Measured properties

La0.8Ca0.2Cr0.84Co0.1Mn0.06O3 (powder, orthorhombic perovskite) | lab-measured | unit cell a = 5.469 Å, b = 7.767 Å, c = 5.522 Å
Ta (bcc, bulk) | lab-measured | unit cell a = 3.303 Å